Measured properties

## Au (film, at 1500 nm, fresh vacuum-deposited surface)
Measured results
reflectance: 98.2 %

## Ag0.873Al0.127 (film, at 376 nm, α, 298 K)
Measured results
reflectance: 68 %

## Fe (at 2000 nm, mainly polished surfaces, 298 K)
Measured results
reflectance: 76.9 %

## Pt2FeNi (at 580 nm, tetragonal)
Measured results
reflectance: 59.7 %

## Zn (at 5000 nm, polished surface)
Measured results
reflectance: 97 %

## Pt (film, at 220 nm, normal incidence, mirror coating)
Measured results
reflectance: 40.5 %

## Al (at 650 nm, polished surface)
Measured results
reflectance: 89 %

## AgPb3MnSb5S12 (at 580 nm, uchucchacuaite, R1, lower of two polarisations)
Measured results
reflectance: 33.5 %

## Bi4TeS2 (R-3m, at 400 nm, joséite, R2, higher of two polarisations, natural mineral)
Measured results
reflectance: 58.6 %

## Au (at 200 nm)
Measured results
reflectance: 20 %

## PbCu4FeBiS6 (at 480 nm, miharaite, R2 of anisotropic section)
Measured results
reflectance: 30.3 %

## CuAl2 (I4/mcm, at 640 nm, khatyrkite, R2 of polarised pair R1-R2, natural crystal with minor Zn)
Measured results
reflectance: 79.8 %

## Ag (orange light)
Measured results
reflectance: 95 %

## W (at 10600 nm)
Measured results
reflectance: 98 %

## Ag (film, at 600 nm, fresh film, approximate average)
Measured results
reflectance: 95 %

## Pd (at 420 nm)
Measured results
reflectance: 52 %

## Be (at 1600 nm, smooth surface, 298 K)
Measured results
reflectance: 81 %

## MgAl2O4 (spinel)
Measured results
reflectance: 8 %

## PbBi2S4 (Pnma, at 640 nm, galenobismutite, R2, polished section)
Measured results
reflectance: 46.7 %

## Pd6.5Ag0.5Pb4 (P3121, at 546 nm, norilskite, Re' (partly extraordinary), natural mineral)
Measured results
reflectance: 52.2 %

## Pt (film, at 2000 nm)
Measured results
reflectance: 75 %

## FeTiO3 (at 546 nm, ilmenite, natural mineral, along c)
Measured results
reflectance: 17 %

## H2O (at 1000 nm, ice, incidence about 15 degrees)
Measured results
reflectance: 1.72 %

## Ag5Te3 (P6/mmm, at 580 nm, stützite, R2, polished section)
Measured results
reflectance: 39.4 %